Laboratory data

## CdS (hexagonal, 298 K)
Experimental results
piezoelectric coefficient d31: -5.2 pC/N